Reported measurements

- La3Cu2VO9 (monoclinic supercell): unit cell (experimental) a = 14.443 Å, b = 10.685 Å, c = 52.07 Å
- Ti7O13 (β, triclinic, primitive cell, 298 K): unit cell (experimental) a = 5.54 Å, b = 7.13 Å, c = 15.36 Å
- Er0.8Pr0.2Ba2Cu3O7 (powder, fully oxidised, oxygen content 7.00 ± 0.04, 298 K): unit cell (experimental) a = 3.823 Å, b = 3.894 Å, c = 11.676 Å
- Ca5(PO4)3F (P63/m, fluorapatite): unit cell (experimental) c = 6.879 Å
- DyPdTl (P-62m, Fe2P type): unit cell (experimental) a = 7.72 Å, c = 3.73 Å
- CeO2 (powder): unit cell (experimental) a = 5.412 Å
- La0.35Pr0.35Ca0.3MnO3 (film, tetragonally distorted perovskite, perovskite subcell (c/2), strained 60 nm film on SrTiO3): unit cell (experimental) c = 3.823 Å
- Ni(NH3)6(PF6)2 (Fm-3m, K2PtCl6 type): unit cell (experimental) a = 11.91 Å
- CaTh(PO4)2 (brabantite, natural mineral, heated): unit cell (experimental) a = 6.718 Å, b = 6.916 Å, c = 6.442 Å
- Ca4Nd6(SiO4)6(OH)2 (P63/m, apatite): unit cell (experimental) a = 9.56 Å, c = 7 Å
- CsCuZnS2 (tetragonal): unit cell (experimental) a = 4.012 Å, c = 14.082 Å
- K2O (Fm-3m, anti-fluorite, 298 K): unit cell (experimental) a = 6.436 Å
- GaN (P63mc, wurtzite, relaxed): unit cell (experimental) c = 5.185 Å
- EuPO4 (monazite): unit cell (experimental) a = 6.661 Å, b = 6.862 Å, c = 6.349 Å
- Ge12Sb2Te15 (trigonal): unit cell (experimental) a = 4.237 Å
- PbSb2Te4 (trigonal): unit cell (experimental) a = 4.351 Å, c = 41.712 Å